Experimental results

formula & method & electron mobility [cm²/(V s)] \\
\hline
ZnO (P63mc, wurtzite, low carrier density, Hall, 300 K) & experiment & 125 \\
GaN (film, 5e+18 carriers per cm³, Si-doped, in the basal plane, Hall, 300 K) & experiment & 245 \\
Al0.6Ga0.4N (film, n-type, carriers mid-10^19 cm-3, Al content approximate) & experiment & 48 \\
CdS (purest material, drift, 300 K) & experiment & 340 \\
Zn0.9Mg0.1Ga2O4 (6e+17 carriers per cm³, spinel, n-type, melt-grown, maximum value, Hall, 298 K) & experiment & 31 \\
AgCl (photoelectrons, 298 K) & experiment & 50 \\
CdO (film, 2.7e+20 carriers per cm³, n-type, LPCVD film deposited at 150 C) & experiment & 5.9 \\
ZnSe (film, approximate, n-type epitaxial film on GaAs, low carrier concentration) & experiment & 250 \\
GaN (film, before Mn implantation, approximate, Hall, 298 K) & experiment & 600 \\
PtSb2 (77 K) & experiment & 3700 \\
InP (film, 1.1e+14 carriers per cm³, n-type, VPE-grown, 300 K) & experiment & 6000 \\
C (Fd-3m, film, diamond, P-doped 1e16 cm-3, homoepitaxial on (111), Hall) & experiment & 600 \\
ZnO (film, 4e+15 carriers per cm³, Sb-doped, 2 at.% Sb target, 2e-2 mbar O2, Hall, 298 K) & experiment & 38.58 \\
InP (highest experimental value, Hall, 300 K) & experiment & 4700 \\
SnO2 (film, 9e+18 carriers per cm³, undoped, pyrolytic film) & experiment & 10 \\
ZnSe (F-43m, zincblende, intrinsic, 300 K) & experiment & 608 \\